compound, source, standard entropy [J/(mol K)]
Fe7S8 (298 K), measured, 485.8